Values from experiment

[measured] Sn (three times linear coefficient, 293 K): volume thermal expansion coefficient = 64.2 10⁻⁶/K